When KHSi2O5 (orthorhombic) is measured, the unit cell is a = 8.15 Å, b = 12.54 Å, c = 4.76 Å.
When Sc2Ge2O7 is measured, the unit cell is a = 6.56 Å, b = 8.69 Å, c = 4.9 Å.
Researchers measured Na3.76K0.24Ca0.11Mn0.03Nb2.76Ti1.18O2.80(OH)1.20Si8O24(H2O)8 (nenadkevichite) and found that its unit cell is a = 7.41 Å, b = 14.2 Å, c = 7.15 Å.
When TiS (NiAs type) is measured, the unit cell is a = 3.31 Å.
Researchers measured Ag9As (P63/mmc, hcp) and found that its unit cell is a = 2.89 Å, c = 4.72 Å.
When Ni2TaAl (Fm-3m, Cu2MnAl type) is measured, the unit cell is a = 5.95 Å.
Researchers measured Mn3GaN0.66 (perovskite, 293 K) and found that its unit cell is a = 3.88 Å.
Researchers measured TlPbAs2SbS6 (jentschite, monoclinic) and found that its unit cell is b = 23.97 Å.
Researchers measured Zr (Im-3m, bcc (W type), phase stable above 863 C) and found that its unit cell is a = 3.61 Å.
When KCl (powder, value used as diffraction calibration standard) is measured, the unit cell is a = 6.29 Å.
Researchers measured Ca1.5Nd0.5MnO4 (orthorhombic) and found that its unit cell is a = 5.38 Å, b = 5.37 Å, c = 11.81 Å.
When Pd4Te (cubic) is measured, the unit cell is a = 12.67 Å.
Researchers measured BiUO4(OH) (monoclinic) and found that its unit cell is a = 7.65 Å, b = 7.78 Å, c = 7.53 Å.
Researchers measured Ti0.55Ir0.45 (CuAuI type) and found that its unit cell is a = 4.2 Å, c = 3.37 Å.
Researchers measured Ba2Si5N8 and found that its unit cell is a = 5.78 Å, b = 6.95 Å, c = 9.39 Å.
Researchers measured YNiGa4 (YNiAl4 type) and found that its unit cell is a = 4.08 Å, b = 15.21 Å, c = 6.56 Å.